Values from experiment

compound, source, second-harmonic coefficient [pm/V]
"Pb5Ge3O11 (at 1064 nm, d31)", lab-measured, 0.51
BiB3O6 (d12), lab-measured, 2.3
"KNbO3 (at 1060 nm, d32)", lab-measured, -13
"LiNbO3 (d33, congruent composition)", lab-measured, 30
"BaTiO3 (at 1058 nm, tetragonal, d33)", lab-measured, 6.6
"LiIO3 (at 1064 nm, d31)", lab-measured, -5
"LiNbO3 (at 1152 nm, trigonal, d22)", lab-measured, 2.1
"HIO3 (at 1152.6 nm, α, d14)", lab-measured, 4.8
"PbTiO3 (at 1064 nm, tetragonal 4mm, d33)", lab-measured, 7.5
"BaZnF4 (at 1060 nm, d32)", lab-measured, 0.08
"Ag3SbS3 (at 10600 nm, pyrargyrite, d15)", lab-measured, 8.4
"ZnSe (at 1058 nm, cubic, d36)", lab-measured, 32
"Ca4GdO(BO3)3 (at 1064.2 nm, d32)", lab-measured, 2.4
"KH2PO4 (I-42d, at 1064 nm, d25)", lab-measured, 0.39
"GaSe (hexagonal, P-6m2, d22)", lab-measured, 54
"NH4H2PO4 (at 694.3 nm, d36)", lab-measured, 0.56